Values from experiment

formula & method & monoclinic angle β [°] \\
\hline
AuSe (β) & experiment & 106.03 \\
Li2In2SiS6 (monoclinic) & experiment & 110.06 \\
Zr2Ni7 (monoclinic C2/m) & experiment & 95.83 \\
Ag3.5Bi7.5S13 (pavonite homologue, idealized composition) & experiment & 94.5 \\
MnEr4S7 & experiment & 105.4 \\
CaAl4O7 (monoclinic) & experiment & 107.8 \\
HfO2 (monoclinic) & experiment & 99.37 \\
Pb2O(CrO4) (lanarkite type) & experiment & 114.1 \\
KMn8O16 (powder, cryptomelane, monoclinic, natural K-deficient sample with minor Na, Ca, Al) & experiment & 91.467 \\
(H3O)2Fe(CN)5NO(H2O) & experiment & 83.12 \\
IrP2 (RhSb2 type) & experiment & 111.6 \\
CuF2(H2O)2 (monoclinic) & experiment & 99.77 \\